According to lab measurements, AlP (F-43m, zincblende, 300 K) has a unit cell of a = 5.46 Å. In the laboratory, PuBr3 shows a unit cell of a = 12.57 Å, b = 4.11 Å, c = 9.13 Å. In the laboratory, Na8.5(AlS4)0.5(SiS4)1.5 (monoclinic) shows a unit cell of a = 17.567 Å, b = 13.541 Å, c = 14.254 Å. In the laboratory, LaP (Fm-3m, B1) shows a unit cell of a = 6.02 Å. According to lab measurements, Fe (α (bcc), 1185 K) has a unit cell of a = 2.892 Å. In the laboratory, GaO(OH) (α, diaspore type) shows a unit cell of a = 4.516 Å, b = 9.779 Å, c = 2.966 Å. In the laboratory, Ti0.99Mo (Im-3m, powder, bcc, nominal composition, hydrogen-free, annealed, 298 K) shows a unit cell of a = 3.18 Å. According to lab measurements, Pu2Co (P-62m, Fe2P (C22) type, Co-rich limit) has a unit cell of a = 7.762 Å, c = 3.649 Å. In the laboratory, Na(BH4)0.35Cl0.65 (Fm-3m, powder, NaCl-type) shows a unit cell of a = 5.801 Å. According to lab measurements, NaCeSr3(PO4)3F (P-3, belovite-(Ce)) has a unit cell of a = 9.692 Å, c = 7.201 Å. According to lab measurements, LiNi0.5Ge1.5O4 (spinel) has a unit cell of a = 8.17 Å. In the laboratory, Na (bcc, 298 K) shows a unit cell of a = 4.3 Å.